Laboratory data

NH4CuS4 (2p1/2,3/2 unresolved, for S) by measurement -> core-level binding energy 162.1 eV
Sc (2p3/2, for Sc) by measurement -> core-level binding energy 400 eV
Dy (4p1/2, for Dy) by measurement -> core-level binding energy 339 eV
Sn (Sn 3d5/2, for Sn) by measurement -> core-level binding energy 485.1 eV
P2O5 (2p3/2, for P) by measurement -> core-level binding energy 135.2 eV
Pd0.574Ag0.426 (3p1/2, for Ag) by measurement -> core-level binding energy 603.2 eV
Yb (4d3/2, for Yb) by measurement -> core-level binding energy 191.5 eV
CoOOH (Co 2p3/2, for Co) by measurement -> core-level binding energy 779.9 eV
Tb (3d3/2, for Tb) by measurement -> core-level binding energy 1276.9 eV
Rh (Rh 3d3/2, C 1s reference 285.0 eV, for Rh) by measurement -> core-level binding energy 311.8 eV
Sb (4d5/2, for Sb) by measurement -> core-level binding energy 32.1 eV
NiO (O 1s, for O) by measurement -> core-level binding energy 529.9 eV
Si (2p3/2, for Si) by measurement -> core-level binding energy 99.6 eV
AuAl2 (4f7/2, for Au) by measurement -> core-level binding energy 84.6 eV
CdTe (4d3/2, relative to valence band top, for Cd) by measurement -> core-level binding energy 10.72 eV
K2Fe4O7 (powder, hexagonal, 2p1/2, for Fe) by measurement -> core-level binding energy 724.2 eV
Cu3BiS3 (wittichenite, 2s, after surface cleaning, for S) by measurement -> core-level binding energy 225.84 eV
Ni2O3 (Ni 2p3/2, main line, for Ni) by measurement -> core-level binding energy 857.1 eV
PbZr0.52Ti0.48O3 (film, 4f7/2, sputtered film surface, nominal target composition, for Pb) by measurement -> core-level binding energy 138.9 eV
Al2Si2O5(OH)4 (kaolinite, 2p, for Si) by measurement -> core-level binding energy 102.7 eV
Cs11O3Rb7 (3d3/2, for Cs) by measurement -> core-level binding energy 740.1 eV
MoS2 (molybdenite, 3d5/2, nanosheets, for Mo) by measurement -> core-level binding energy 228.8 eV
K2Pd(SCN)4 (1s, for N) by measurement -> core-level binding energy 397.8 eV
H2MoO4 (O 1s, average of database entries, for O) by measurement -> core-level binding energy 530.7 eV